Reported measurements

Measurements on CaCO3 (R-3c, calcite, Hill average from measured single-crystal stiffnesses, 298 K) yield a transverse speed of sound of 3.425 km/s.
By experiment, one obtains for Al2O3 (α, quasi-shear, polarised along [010], along [100], 293 K) a transverse speed of sound of 5.72 km/s.
By experiment, one obtains for Fe (quasi-isotropic, 298 K) a transverse speed of sound of 3.178 km/s.
By experiment, one obtains for Ta (293 K) a transverse speed of sound of 2 km/s.